Laboratory data

Experiments find that SbI3 has a melting point of 167 °C.
Experiments find that P2O5 has a melting point of 572 °C.
Experiments find that SiC (F-43m, zincblende) has a melting point of 2800 °C.
Experiment gives NdS a melting point of 2140 °C.
Experiments find that Na2B8O13 has a melting point of 810 °C.
Experiment gives TlCaCl3 a melting point of 683 °C.
Experiment gives Cu3AsS4 (orthorhombic) a melting point of 655 °C.
Experiments find that SO2 (triple point) has a melting point of -75.46 °C.
Experiment gives LiGa (congruent) a melting point of 730 °C.
Experiments find that LaB6 (cubic) has a melting point of 2715 °C.
Experiment gives Ni3B a melting point of 1155 °C.
Experiments find that Na2Si2O5 has a melting point of 878 °C.
Experiment gives Ca3TaGa3Si2O14 (langasite type, ordered) a melting point of 1350 °C.
Experiments find that TiF3 has a melting point of 1227 °C.
Experiment gives W5Si3 a melting point of 2320 °C.
Experiments find that In2AsSe (cubic, incongruent) has a melting point of 800 °C.
Experiment gives Zr0.5Hf0.5C a melting point of 3540 °C.
Experiments find that LaI2 (congruent) has a melting point of 830 °C.
Experiment gives H2SO4(H2O)3 (incongruent) a melting point of -36.56 °C.
Experiment gives CaZrO3 a melting point of 2343 °C.
Experiment gives Si2F6 a melting point of -18.2 °C.
Experiments find that Al(NO3)3(H2O)9 (monoclinic) has a melting point of 73 °C.
Experiment gives K2Ca(CO3)2 (fairchildite, in CO2 gas) a melting point of 813 °C.
Experiments find that KVF4 (incongruent) has a melting point of 840 °C.